{"formula": "Mn (sublimation enthalpy to monatomic gas at 298 K, 298 K)", "source": "experimental", "cohesive energy [kcal/mol]": 67.2}
{"formula": "La (enthalpy of atomisation at 298 K, 298.15 K)", "source": "experimental", "cohesive energy [kcal/mol]": 103}